Cu3YTe3
Energy gap: 0.72 eV

Y3Fe5O12
Energy gap: 2.8 eV